Values from experiment

CaAl2O4 (krotite) | experimental | density 2.94 g/cm³
CuI (marshite) | experimental | density 5.71 g/cm³
Cu2CoGeSe4 (tetragonal) | experimental | density 5.55 g/cm³
Fe3Al2Si3O12 (Ia-3d, almandine garnet, from specific gravity) | experimental | density 4.32 g/cm³
NaCu2(SO4)2OH(H2O) (C2/m, natrochalcite) | experimental | density 3.54 g/cm³
IrS2 (orthorhombic) | experimental | density 8.43 g/cm³
Na2Se (Fm-3m, fluorite) | experimental | density 2.61 g/cm³
Mo2B | experimental | density 9.3 g/cm³
Zn (polycrystal, drawn hard) | experimental | density 7.1 g/cm³
P4S7 (monoclinic, 290 K) | experimental | density 2.19 g/cm³
SmF3 | experimental | density 6.64 g/cm³
Kr (solid, solid, cryogenic) | experimental | density 3.09 g/cm³